Reported measurements

compound	elastic constant C22 (lab-measured) [GPa]
NaNO2	56
Mg2SiO4 (forsterite, 1200 K)	172
MgSiO3 (orthorhombic perovskite, 298 K)	525
MgSiO3 (orthorhombic perovskite)	525
KAl2(AlSi3)O10(OH)2 (muscovite)	180
Mg1.8Fe0.2SiO4 (olivine, 300 K)	197